{"formula": "Si (double donor, singly ionized (+/2+), ground state 1s(A1), isolated tetrahedral site, for S)", "source": "measured", "defect level below the conduction band [meV]": 614}
{"formula": "CuInSe2 (donor, from donor-acceptor pair peak, for In on Cu antisite)", "source": "measured", "defect level below the conduction band [meV]": 25}